Measured properties

composition & method & Néel temperature [K] \\
\hline
BaFeF4 (Cmc21) & experiment & 54 \\
Au4Cr (approximate) & experiment & 380 \\
Ce (P63/mmc, β, dhcp, only half of the 4f electrons order, probably cubic sites) & experiment & 12 \\
NaMn7O12 (B-site Mn ordering, canted E-type) & experiment & 125 \\
YbMnO3 (P63cm, powder, hexagonal) & experiment & 89 \\
Tm & experiment & 55 \\
Yb2O3 & experiment & 2.2 \\
MnPSe3 (R-3) & experiment & 74 \\
LaOFeAs (long-range spin-density-wave order, below structural distortion) & experiment & 137 \\
Ce2Sn5 & experiment & 3 \\
RbMnF3 & experiment & 83 \\
BaFeF5 (I4, tetragonal) & experiment & 35 \\
Ca0.85Sr0.15CuO2 (powder, tetragonal) & experiment & 540 \\
DyPd2Ge (Pnma, Fe3C type) & experiment & 8.1 \\
Ho(Ir0.7Rh0.3)4B4 (P42/nmc, CeCo4B4 type) & experiment & 2.8 \\
K2IrCl6 & experiment & 3.1 \\
NaNdMnWO6 (P21) & experiment & 11 \\
CoO (Fm-3m, NaCl type) & experiment & 287 \\
EuTe (Fm-3m, NaCl structure) & experiment & 10 \\
CePt2 & experiment & 1.6 \\
UGeTe (I4/mmm, powder, UGeTe type) & experiment & 73 \\
CaMnO3 (G-type antiferromagnetic) & experiment & 117 \\
CrAs0.7Sb0.3 & experiment & 350 \\
Ce2RhIn8 & experiment & 2.8 \\